In the laboratory, Na4Ca(SO4)3(H2O)2 (at 589 nm, eugsterite, greatest principal value) shows a refractive index of 1.496.